Laboratory data

Fe3C (cementite, cementite phase within white cast iron) | experimental | Curie temperature 480 K
TbMn2Ge2 (I4/mmm, ThCr2Si2 type, first-order transition from antiferromagnetic to collinear ferrimagnetic) | experimental | Curie temperature 95 K